Reported measurements

- YRu3Si2 (hexagonal LaRu3Si2 type, metastable): unit cell (lab-measured) a = 5.54 Å, c = 7.15 Å
- UOs2Si2 (I4/mmm, ThCr2Si2 type): unit cell (lab-measured) a = 4.12 Å, c = 9.68 Å
- PdSn2 (orthorhombic (pseudo-tetragonal)): unit cell (lab-measured) a = 6.48 Å, b = 6.48 Å, c = 12.15 Å
- LuH2.9 (hexagonal): unit cell (lab-measured) c = 6.43 Å